Reported measurements

Se (β-cubic, for Se-Se) | experimental | bond length 2.48 Å